PbZr0.62Ti0.38O3 (ceramic, sintered in oxygen) was studied experimentally, and its ferroelectric Curie temperature equals 364 °C.
La0.1Li0.1NaBa1.8Nb5O15 (tungsten bronze) was studied experimentally, and its ferroelectric Curie temperature equals 440 °C.
As measured, K0.458325Na0.458325Li0.05335Ag0.03Nb0.97Ta0.03O3 (ceramic, perovskite) is found to have a ferroelectric Curie temperature of 440 °C.
As measured, BaTiO3 (perovskite, bulk) is found to have a ferroelectric Curie temperature of 130 °C.
As measured, (PbFe0.5Nb0.5O3)0.53(PbFe0.6667W0.3333O3)0.30(PbMg0.3333Nb0.6667O3)0.17 (ceramic, perovskite, with 0.2 wt% Mn oxide) is found to have a ferroelectric Curie temperature of 15 °C.
As measured, Pb0.7Sr0.3Nb2O6 (ceramic) is found to have a ferroelectric Curie temperature of 380 °C.
BiFeO3 was studied experimentally, and its ferroelectric Curie temperature equals 869 °C.
As measured, Ba0.67Sr0.33TiO3 (under 1 kV/cm dc bias) is found to have a ferroelectric Curie temperature of 21 °C.
As measured, Bi3TiTaO9 (ceramic) is found to have a ferroelectric Curie temperature of 890 °C.
As measured, CaBi2Nb2O9 (ceramic, Aurivillius, textured 95%, TGG) is found to have a ferroelectric Curie temperature of 930 °C.
As measured, BaTiO3 (P4mm, tetragonal perovskite) is found to have a ferroelectric Curie temperature of 132 °C.
As measured, PbNb2O6 (ceramic, about 93% dense) is found to have a ferroelectric Curie temperature of 534 °C.
As measured, Pb0.85Sn0.15Ti0.95Mn0.05O3 (ceramic, tetragonal perovskite, nominal composition, >95% dense) is found to have a ferroelectric Curie temperature of 458 °C.
BaTiO3 (ceramic, perovskite, tetragonal) was studied experimentally, and its ferroelectric Curie temperature equals 115 °C.
As measured, BaTiO3 (perovskite, approximate, cubic to tetragonal on cooling) is found to have a ferroelectric Curie temperature of 120 °C.
BaTiO3 (tetragonal, tetragonal to cubic transition, approximate) was studied experimentally, and its ferroelectric Curie temperature equals 132 °C.